Experimental results

compound, source, bond length [Å]
"HgI2 (P42/nmc, red, HgI2 type (C13), for Hg-I)", measured, 2.78
"NiSb2 (for Sb-Sb, 298 K)", measured, 2.86
"Sn (I41/amd, β-Sn, white tin, for Sn-Sn)", measured, 3.02
"NiCr2O4 (I41/amd, powder, tetragonally distorted spinel, shorter of two independent distances, for Cr-O, 77 K)", measured, 1.98